Laboratory data

Task: give the experimental result for RbH (fcc).
Answer: unit cell a = 6.04 Å